Values from experiment

Researchers measured CaAl2(SiO4)(OH)4 (I41/a, chantalite, calculated from X-ray cell) and found that its density is 2.97 g/cm³. Researchers measured BaB4O7 (monoclinic) and found that its density is 3.57 g/cm³. Researchers measured Ca3Cr2Si3O12 (Ia-3d, uvarovite garnet) and found that its density is 3.9 g/cm³. When Ni0.776Fe0.224 (78.5Ni-21.5Fe by weight, rapidly cooled) is measured, the density is 8.6 g/cm³. When LiAlSi4O10 (P2/c, petalite, calculated from X-ray cell) is measured, the density is 2.398 g/cm³. Researchers measured Na2Pt(CN)4Br2(H2O)2 (Pnma) and found that its density is 3.06 g/cm³. Researchers measured Na4SnSe4(H2O)16 (monoclinic, calculated from X-ray cell) and found that its density is 2.18 g/cm³. Researchers measured PbTe (solid at the melting point) and found that its density is 7.69 g/cm³.